[lab-measured] Bi (R-3m, at 580 nm, R1, lower of two polarisations): reflectance = 64.9 %
[lab-measured] CaSO4(H2O)2 (at 83000 nm, gypsum, residual-ray band): reflectance = 30.9 %
[lab-measured] Al3Mg2 (at 435.5 nm): reflectance = 84.3 %
[lab-measured] Au (at 1060 nm, 298 K): reflectance = 98 %
[lab-measured] Sb2S3 (at 589 nm, stibnite, least principal value): reflectance = 30.4 %
[lab-measured] AgCuS (stromeyerite, white light (3050 K source), relative to pyrite 54.5%, mean over orientations, 298 K): reflectance = 27.1 %
[lab-measured] HgSe (F-43m, at 580 nm, tiemannite): reflectance = 29 %
[lab-measured] Ni (film, at 9000 nm, electrolytically deposited, normal incidence): reflectance = 95.6 %